Laboratory data

In the laboratory, TiO2 (orthorhombic, 293 K) shows a formation enthalpy of -912 kJ/mol.

In the laboratory, Cu2O (298 K) shows a formation enthalpy of -171 kJ/mol.